According to lab measurements, Bi0.5Na0.5TiO3 (ceramic, approximate value, 298 K) has a static permittivity of 500.
In the laboratory, MgAl2O4 (Fd-3m, spinel, at 300 GHz) shows a static permittivity of 8.377.